Laboratory data

CuCeSe2 (monoclinic, P2_1/b setting, c unique) by measurement -> unit cell a = 6.7 Å, b = 7.17 Å, c = 7.49 Å
Y2Co14B (P42/mnm, tetragonal, 298 K) by measurement -> unit cell a = 8.581 Å
LaAgMg (P-62m, ZrNiAl type) by measurement -> unit cell a = 7.853 Å
GdSi1.4 (P6/mmm, AlB2 type, Si-deficient, nominal z about 0.6) by measurement -> unit cell a = 3.853 Å, c = 4.147 Å
UGe3 (Pm-3m, AuCu3 type) by measurement -> unit cell a = 4.2 Å
Pt (Fm-3m, fcc, 481 K) by measurement -> unit cell a = 3.931 Å
Ca10(PO4)6F2 (P63/m, apatite) by measurement -> unit cell a = 9.374 Å
Na2ZrSi3O9(H2O)2 (catapleiite, monoclinic B2/b, B2/b setting, c unique, gamma 147.46 deg) by measurement -> unit cell a = 23.917 Å, b = 20.148 Å, c = 7.432 Å
KIO3 (Pm-3m, cubic perovskite) by measurement -> unit cell a = 4.469 Å
Pb3As4S9 (baumhauerite, monoclinic) by measurement -> unit cell a = 22.8 Å, b = 8.339 Å, c = 7.901 Å
UO3(H2O)2 (schoepite) by measurement -> unit cell a = 14.33 Å, b = 16.79 Å, c = 14.73 Å
Al2Se3 (α, wurtzite type) by measurement -> unit cell a = 3.89 Å, c = 6.3 Å
O2Mn2F9 (123 K) by measurement -> unit cell a = 17.552 Å, b = 8.373 Å, c = 9.101 Å
CdRb2(PO3)4 (P21/n setting) by measurement -> unit cell a = 11.38 Å, b = 13.19 Å, c = 7.87 Å
Br2 (A14, 123 K) by measurement -> unit cell a = 4.48 Å, b = 6.6 Å, c = 8.72 Å
ErAuSn (F-43m, powder, MgAgAs type) by measurement -> unit cell a = 6.606 Å